Experimental results

## ZnO (hexagonal 6mm)
Experimental results
piezoelectric coefficient e33: 1.32 C/m²

## CdSe (P63mc, wurtzite)
Experimental results
piezoelectric coefficient e33: 0.35 C/m²

## Sr0.5Ba0.5Nb2O6
Experimental results
piezoelectric coefficient e33: 10.3 C/m²

## CdS (P63mc, wurtzite)
Experimental results
piezoelectric coefficient e33: 0.44 C/m²

## (Pb0.855Nd0.11)(Ti0.94Mn0.02In0.04)O3 (ceramic, poled, 298 K)
Experimental results
piezoelectric coefficient e33: 8.81 C/m²